- Pt (1273 K): Seebeck coefficient (experimental) -21 μV/K
- Pt (73 K): Seebeck coefficient (experimental) 5.9 μV/K
- K7Si46 (clathrate, 600 K): Seebeck coefficient (experimental) -25 μV/K
- Pt (200 K): Seebeck coefficient (experimental) -1.3 μV/K
- Cu (100 K): Seebeck coefficient (experimental) 1.2 μV/K
- RuP2 (7.4e+17 carriers per cm³, 300 K): Seebeck coefficient (experimental) -350 μV/K
- Ni (99.98% pure, 473 K): Seebeck coefficient (experimental) -26 μV/K
- Mo (Im-3m, bcc, 273 K): Seebeck coefficient (experimental) 4.9 μV/K
- Si (2.7e+19 carriers per cm³, n-type, As-doped, density is donor concentration): Seebeck coefficient (experimental) -306 μV/K
- Rb (273 K): Seebeck coefficient (experimental) -10 μV/K
- ZrSi2: Seebeck coefficient (experimental) 16 μV/K
- Ca65Al35 (amorphous): Seebeck coefficient (experimental) 2 μV/K
- Sm (100 K): Seebeck coefficient (experimental) 0.7 μV/K
- V (173 K): Seebeck coefficient (experimental) 1.7 μV/K
- Nb (300 K): Seebeck coefficient (experimental) -0.44 μV/K
- Sb (averaged over 0 to 100 C, 273 to 373 K): Seebeck coefficient (experimental) 43 μV/K